Values from experiment

Q: What Vickers hardness has been measured for Ti5Si3?
A: 9.8 GPa.

Q: What Vickers hardness has been measured for Si3N4 (ceramic, 0.5 kg load, sintered with yttria additive, 298 K)?
A: 18.4 GPa.

Q: What Vickers hardness has been measured for HfC0.98 (Fm-3m, B1 (NaCl), prepared by gas carburization of metal, 300 K)?
A: 25.5 GPa.

Task: give the experimental result for Cr2AlC (polycrystal, 211 MAX phase, load 500 N, grain size 35 um).
Answer: Vickers hardness 3.5 GPa